Values from experiment

ZrCl3 (291 K) by measurement -> density 3 g/cm³
CuCl2(H2O)2 (Pmna, eriochalcite, artificial crystals) by measurement -> density 2.47 g/cm³
Bi2O3 (α) by measurement -> density 9.371 g/cm³
ICl3 (triclinic) by measurement -> density 3.12 g/cm³
CoB by measurement -> density 7.323 g/cm³
Mn3O4 (hausmannite) by measurement -> density 4.8 g/cm³
Fe3Al2(SiO4)3 (Ia-3d, almandine (garnet), calculated from unit cell, given as specific gravity) by measurement -> density 4.315 g/cm³
Ru (film, hexagonal, 50 nm polycrystalline film, magnetron sputtered) by measurement -> density 12.4 g/cm³
SiO2 (amorphous, fused silica, given as specific gravity) by measurement -> density 2.2 g/cm³
Eu (Im-3m, bcc, 298 K) by measurement -> density 5.24 g/cm³
NiTeSe (kitkaite, hexagonal) by measurement -> density 7.19 g/cm³
Be3Al2Si6O18 (beryl, natural gem beryl, typical value, spread +0.18/-0.05) by measurement -> density 2.72 g/cm³
Eu3S4 by measurement -> density 6.26 g/cm³
Ca(UO2)2(PO4)2(H2O)10 (autunite, specific gravity) by measurement -> density 3.15 g/cm³
FeS2 (pyrite, approximate, natural mineral) by measurement -> density 5 g/cm³
K2Au2GeS4 (monoclinic, from X-ray cell, 200 K) by measurement -> density 4.831 g/cm³
Cu (electrolytic (ETP) copper, typical value, 298 K) by measurement -> density 8.94 g/cm³
VCl3 (rhombohedral) by measurement -> density 2.87 g/cm³
ReO2 (Pbcn, orthorhombic) by measurement -> density 11.4 g/cm³
Mg3Al2(SiO4)3 (garnet, 298 K) by measurement -> density 3.56 g/cm³
Co (288 to 293 K) by measurement -> density 8.83 g/cm³
Mg2Si2O6 (enstatite (orthopyroxene), printed as specific gravity) by measurement -> density 3.2 g/cm³
FeS2 (Pa-3, pyrite) by measurement -> density 5.011 g/cm³
C (P63/mmc, graphite) by measurement -> density 2.3 g/cm³